| formula | refractive index, measured |
|---|---|
| Al2O3 (amorphous, film, at 300 nm, anodic oxide film on evaporated Al) | 1.65 |
| Na4Al3Si9O24Cl (at 589 nm, marialite, along c) | 1.531 |
| CuCa(OH)(AsO4) (at 589 nm, higginsite, greatest principal value) | 1.846 |
| Hg2(OH)2(NO3)2(H2O) (at 589 nm, greatest principal value) | 1.92 |
| C (Fd-3m, diamond, long-wavelength limit, below the gap, 300 K) | 2.4 |
| CsPr(SO4)2(H2O)4 (P21/c, at 665 nm, least principal value) | 1.53 |
| Rb2Mn(SO4)2(H2O)6 (at 718 nm, least principal value) | 1.4725 |
| TlBr0.457I0.543 (at 577 nm, 288 K) | 2.6301 |